The valence and conduction bands of chromium disilicide are separated by about 0.35 eV.

CePtSi3 is a metallic conductor, and has no forbidden gap.